Measured properties

Experiment gives PbS a melting point of 1390 K.